Reported measurements

- CoSb3 (Im-3, polycrystal, skutterudite, hot-pressed, 97% dense, 298 K): thermal conductivity (measured) 10.5 W/(m K)
- MgAl2O4 (Fd-3m, spinel, 422 K): thermal conductivity (measured) 8.4 W/(m K)
- Pt (800 K): thermal conductivity (measured) 75.6 W/(m K)
- AgCl (fcc, 84 K): thermal conductivity (measured) 3.3612 W/(m K)